Experimental results

Ag2F (for Ag-F) was studied experimentally, and its bond length equals 2.5 Å.